| formula | Néel temperature [K], experimental |
|---|---|
| HoBa2Cu3O7 (Ho ordering, imperfect antiferromagnetism) | 0.19 |
| MnGeO3 (R-3, ilmenite) | 120 |